{"formula": "LiFe0.97Al0.02PO4 (powder, olivine, nominal composition)", "source": "measured", "unit cell": "a = 10.326 Å, b = 6.007 Å, c = 4.698 Å"}
{"formula": "BaZrSi3O9 (P-6c2, powder, benitoite structure)", "source": "measured", "unit cell": "a = 6.755 Å, c = 9.98 Å"}
{"formula": "AlFe3 (cF16)", "source": "measured", "unit cell": "a = 5.79 Å"}
{"formula": "CoTe2 (P-3m1, CdI2 type (C6))", "source": "measured", "unit cell": "a = 3.79 Å, c = 5.41 Å"}
{"formula": "Y(NO3)3(H2O)6 (triclinic)", "source": "measured", "unit cell": "a = 9.151 Å, b = 12.097 Å, c = 6.723 Å"}
{"formula": "Co (Fm-3m, β, fcc, 298 K)", "source": "measured", "unit cell": "a = 3.552 Å"}
{"formula": "Tl2Ba2CuO6 (Tl-2201)", "source": "measured", "unit cell": "c = 23.24 Å"}
{"formula": "P0.55As0.45 (black phosphorus type, orthorhombic)", "source": "measured", "unit cell": "a = 3.48 Å, b = 10.69 Å, c = 4.45 Å"}
{"formula": "Ca3(PO4)2 (monoclinic)", "source": "measured", "unit cell": "a = 12.887 Å, b = 27.28 Å"}
{"formula": "V3Ni (Pm-3n, A15)", "source": "measured", "unit cell": "a = 4.708 Å"}
{"formula": "Zn", "source": "measured", "unit cell": "a = 2.665 Å, c = 4.946 Å"}
{"formula": "GaSb (cubic, 300 K)", "source": "measured", "unit cell": "a = 6.096 Å"}
{"formula": "Ba(Cd0.5U0.5)O3 (orthorhombic)", "source": "measured", "unit cell": "a = 6.13 Å, b = 8.64 Å, c = 6.07 Å"}
{"formula": "MnS (Fm-3m, α, NaCl type)", "source": "measured", "unit cell": "a = 5.233 Å"}
{"formula": "Ga2Se3 (β, tetragonal)", "source": "measured", "unit cell": "a = 5.487 Å, c = 5.411 Å"}
{"formula": "Na3(VO2)B6O11", "source": "measured", "unit cell": "a = 7.736 Å, b = 10.188 Å, c = 12.57 Å"}